Task: give the experimental result for Al (given as Cv, 298 K).
Answer: heat capacity 24.3 J/(mol K)

Task: give the experimental result for Mo (mean over 0-100 C, 273 to 373 K).
Answer: heat capacity 23 J/(mol K)

Q: What heat capacity has been measured for LiAlH4?
A: 83 J/(mol K).

Q: What heat capacity has been measured for Se (99.999% Se, annealed at 130 C, 300.3 K)?
A: 25.25 J/(mol K).

Q: What heat capacity has been measured for UN (298.15 K)?
A: 47.57 J/(mol K).

Task: give the experimental result for HgSe (F-43m, sphalerite, 300 K).
Answer: heat capacity 49.8 J/(mol K)

Task: give the experimental result for Th (Fm-3m, α, fcc, 298 K).
Answer: heat capacity 26.24 J/(mol K)

Q: What heat capacity has been measured for BN (hexagonal, 298 K)?
A: 20.01 J/(mol K).

Task: give the experimental result for SrSiO3 (C2, monoclinic, 298 K).
Answer: heat capacity 88.5 J/(mol K)

Q: What heat capacity has been measured for SrCO3 (298 K)?
A: 84.32 J/(mol K).

Task: give the experimental result for P (white, 298 K).
Answer: heat capacity 23.824 J/(mol K)

Q: What heat capacity has been measured for Y3Al5O12 (cubic)?
A: 372 J/(mol K).

Task: give the experimental result for Lu (from polynomial fit to data, 298.15 K).
Answer: heat capacity 26.667 J/(mol K)

Task: give the experimental result for KF (298 K).
Answer: heat capacity 50.28 J/(mol K)

Task: give the experimental result for La (hexagonal, 298 K).
Answer: heat capacity 26.2 J/(mol K)

Q: What heat capacity has been measured for SiO2 (amorphous, quartz glass, 293 K)?
A: 43.8 J/(mol K).

Q: What heat capacity has been measured for K2PtCl4 (298 K)?
A: 180.2 J/(mol K).

Q: What heat capacity has been measured for Be (polycrystal, commercial grade I-70)?
A: 17.35 J/(mol K).

Task: give the experimental result for Cu (99.9% purity, 293 K).
Answer: heat capacity 24.8 J/(mol K)

Q: What heat capacity has been measured for Cs (293 K)?
A: 30.8 J/(mol K).

Task: give the experimental result for Se (amorphous, film, 298 K).
Answer: heat capacity 26 J/(mol K)

Task: give the experimental result for SrI2 (298 K).
Answer: heat capacity 78 J/(mol K)

Q: What heat capacity has been measured for Ni (293 K)?
A: 27.6 J/(mol K).

Q: What heat capacity has been measured for Ni (historical 1819 data)?
A: 25.42 J/(mol K).

Task: give the experimental result for Cu2O (298 K).
Answer: heat capacity 65.3 J/(mol K)

Task: give the experimental result for ZnS (P63mc, wurtzite, 298 K).
Answer: heat capacity 46 J/(mol K)

Q: What heat capacity has been measured for Cu (listed as c_v, 293 K)?
A: 24.3 J/(mol K).

Q: What heat capacity has been measured for CaTiO3 (perovskite, 298 K)?
A: 97.709 J/(mol K).

Task: give the experimental result for Ag2S (298.15 K).
Answer: heat capacity 76.233 J/(mol K)

Task: give the experimental result for BN (P63/mmc, hexagonal, B12 type, 298 K).
Answer: heat capacity 20.01 J/(mol K)

Q: What heat capacity has been measured for MoB?
A: 39.2 J/(mol K).

Q: What heat capacity has been measured for Te (298 K)?
A: 25.78 J/(mol K).